GaN (P63mc, wurtzite, to rock-salt, onset on uploading) by measurement -> transition pressure 37 GPa
NaClO3 (IV, to III, 443 K) by measurement -> transition pressure 3.95 GPa
Fe3O4 (Fd-3m, magnetite (spinel), to marokite (CaMn2O4-type) structure, approximate) by measurement -> transition pressure 25 GPa
CdTe (Cmcm, to unsolved structure) by measurement -> transition pressure 42 GPa
Pm (hP4 (La type), to cF4 (Cu type), 298 K) by measurement -> transition pressure 10 GPa
Si (P6/mmm, Si-V, primitive hexagonal, to Si-VI (Cmce)) by measurement -> transition pressure 38 GPa
KHSO4 (between modifications I and II, 473.5 K) by measurement -> transition pressure 0.1961 GPa
HgSe (Fm-3m, NaCl type, to orthorhombic Cmcm structure (HgSe-IV)) by measurement -> transition pressure 28 GPa
Ge (P6/mmm, simple hexagonal, to dhcp, on compression, 298 K) by measurement -> transition pressure 102 GPa
Bi (III, to Bi V, 298 K) by measurement -> transition pressure 7.4 GPa
GaPO4 (powder, I' (from low-cristobalite), to phase II, likely orthorhombic Cmcm, non-hydrostatic, increasing pressure, 298 K) by measurement -> transition pressure 3.1 GPa
Cd0.9Mn0.1Te (F-43m, powder, zincblende, to rocksalt (B1)) by measurement -> transition pressure 3 GPa
Si (to Si-VII, 300 K) by measurement -> transition pressure 42 GPa
KCl (Fm-3m, B1, to B2, plastic wave stress extrapolated to infinite sample thickness, 339 K) by measurement -> transition pressure 2.09 GPa
Cl (solid, to Cl-IV, 300 K) by measurement -> transition pressure 266 GPa
Ba (P63/mmc, Ba II, hexagonal close-packed, to incommensurate host-guest Ba IV) by measurement -> transition pressure 12.6 GPa
SiO2 (stishovite, to CaCl2-type structure) by measurement -> transition pressure 50 GPa
ZnS (F-43m, zincblende, to NaCl-type structure, static compression) by measurement -> transition pressure 15 GPa
As (R-3m, A7, to primitive cubic As-II) by measurement -> transition pressure 25 GPa
RbBr (273 K) by measurement -> transition pressure 0.4952 GPa
Dy (P63/mmc, polycrystal, hcp, to Sm-type, onset on compression, 298 K) by measurement -> transition pressure 7 GPa
KHSO4 (I, to II, 463.6 K) by measurement -> transition pressure 0.1 GPa
ZrO2 (Pbca, orthorhombic Pbca, to orthorhombic cotunnite structure, approximate) by measurement -> transition pressure 22 GPa
MgSiO3 (perovskite, to post-perovskite, 2400 K) by measurement -> transition pressure 119 GPa
Li2S (Fm-3m, antifluorite, to anticottunite (anti-PbCl2)) by measurement -> transition pressure 12 GPa
Bi (III, to Bi V, 298 K) by measurement -> transition pressure 7.7 GPa
CaS (Fm-3m, NaCl type, to CsCl type (coordination 6 to 8)) by measurement -> transition pressure 40 GPa
HgBr2 (III, to IV, 273 K) by measurement -> transition pressure 3.85 GPa
LiV2O4 (Fd-3m, spinel, to monoclinic, at low temperature) by measurement -> transition pressure 11 GPa
Si (I41/amd, beta-Sn, to Imma) by measurement -> transition pressure 13.2 GPa
Mg2SiO4 (β (modified spinel), to γ (spinel), 1473 K) by measurement -> transition pressure 19 GPa
ZnGa2Se4 (I-42m, defect stannite, to defect cubic NaCl-type structure) by measurement -> transition pressure 15.5 GPa